Values from experiment

composition & method & reflectance [%] \\
\hline
OsS2 (Pa-3, at 580 nm, erlichmanite (pyrite type), natural mineral with minor Rh and Ir) & experiment & 42.4 \\
Cu (at 10600 nm, oxygen-free copper, diamond-turned surface) & experiment & 98.6 \\
FeCO3 (at 7000 nm, siderite) & experiment & 19 \\
MoS2 (at 600 nm, molybdenite, in air, unpolarised, mean over grains of varied orientation in polished ore) & experiment & 27.4 \\
Tl2Cu3FeSe4 (at 580 nm, bukovite, R1, lower of two polarisations) & experiment & 26.5 \\
Ni (at 500 nm) & experiment & 61 \\
CaWO4 (I41/a, at 625 nm, scheelite, unpolarised, mean over many measurements of natural mineral) & experiment & 11.4 \\
CdSe (cadmoselite, rounded value) & experiment & 20 \\
Ag (Fm-3m, green light) & experiment & 95.5 \\
Se (P3121, at 580 nm, trigonal, along c) & experiment & 36.7 \\
C (P63/mmc, at 589 nm, graphite, along c) & experiment & 7 \\
Bi (R-3m, visible light) & experiment & 68 \\